composition	diffusion prefactor D0 (experimental) [cm²/s]
Ca0.67Na0.33Al1.67Si2.33O8 (plagioclase, in air, for La, along perpendicular to [010])	110
Si (heavily doped p-type, interstitial diffusion, for Cu, 673 to 973 K)	0.0047
Fe (Im-3m, bcc, interstitial solute, for H)	0.001
(InO1.5)0.99(ZrO2)0.01 (ceramic, for O, 786 to 1255 K)	0.1
Be (for Be, in the basal plane)	0.52
Si (for H, along [111])	0.01
U (β, for U, 953 to 1033 K)	0.01
Cr0.111Ni0.889 (for Cr)	1.4